Laboratory data

Researchers measured B6P (rhombohedral, hexagonal axes) and found that its unit cell is a = 5.984 Å, c = 11.85 Å.

Researchers measured GeSe0.7Te0.3 (hexagonal, 296 K) and found that its unit cell is a = 3.824 Å, c = 15.62 Å.

Researchers measured Co(NH3)6Cl2 (Fm-3m, K2PtCl6 type) and found that its unit cell is a = 10.1 Å.

When MnCO3 (rhodochrosite) is measured, the unit cell is a = 4.74 Å.

When BaO (cubic, 298 K) is measured, the unit cell is a = 5.539 Å.

Researchers measured Fe2O3 (Ia-3, β, cubic) and found that its unit cell is a = 9.404 Å.

Researchers measured MgY4S7 (Y5S7 type) and found that its unit cell is a = 12.66 Å, b = 3.8 Å, c = 11.45 Å.

Researchers measured MgZn2 (P63/mmc, hexagonal Laves (MgZn2 type), semicoherent disc precipitates in Mg alloy) and found that its unit cell is a = 5.2 Å, c = 8.48 Å.

When YbO (Fm-3m, NaCl type, 298 K) is measured, the unit cell is a = 4.86 Å.

Researchers measured CdGeF6(H2O)6 (R-3m) and found that its unit cell is a = 9.61 Å, c = 10.25 Å.

Researchers measured SeO2 (selenolite, tetragonal) and found that its unit cell is a = 8.35 Å, c = 5.05 Å.

Researchers measured LiCrTiO4 (Fd-3m, spinel) and found that its unit cell is a = 8.318 Å.

Researchers measured Ca5(PO4)3F (powder, apatite, precipitated at 80 C, slightly nonstoichiometric) and found that its unit cell is a = 9.398 Å, c = 6.9 Å.

Researchers measured Li2UO4 (alpha, orthorhombic) and found that its unit cell is a = 6.06 Å, b = 5.13 Å, c = 10.52 Å.

Researchers measured BAs (F-43m, sphalerite, 298 K) and found that its unit cell is a = 4.777 Å.

Researchers measured LaAsS4 (orthorhombic) and found that its unit cell is a = 8.31 Å, b = 8.14 Å, c = 16.47 Å.

When Nb0.1V0.9 (arc-melted, annealed) is measured, the unit cell is a = 3.06 Å.

Researchers measured Dy (γ, orthorhombic, phase stable below 86 K) and found that its unit cell is a = 3.595 Å, b = 6.184 Å, c = 5.678 Å.

When Ca2SiO4 (β) is measured, the unit cell is a = 9.31 Å, b = 6.756 Å, c = 5.506 Å.

When V2O5 (film) is measured, the unit cell is b = 4.43 Å.

When Ba7Al4Sb9 (orthorhombic) is measured, the unit cell is a = 10.802 Å, b = 18.058 Å, c = 7.168 Å.

Researchers measured CsSnI3 (film, black orthorhombic perovskite) and found that its unit cell is a = 8.708 Å, b = 8.622 Å, c = 12.39 Å.

Researchers measured Mg6Al2(OH)16CO3(H2O)4 (hydrotalcite) and found that its unit cell is a = 6.13 Å, c = 46.15 Å.

Researchers measured (NH4)6Mo7O24(H2O)4 and found that its unit cell is a = 8.395 Å, b = 36.204 Å, c = 10.476 Å.